Reported measurements

compound & method & smallest direct gap [eV] \\
\hline
GaP (Γ15v-Γ1c transition) & experiment & 2.7 \\
CdO (polycrystal, optical, degenerate n-type, annealed at 800 C, Burstein shifted, photocurrent spectroscopy) & experiment & 2.2 \\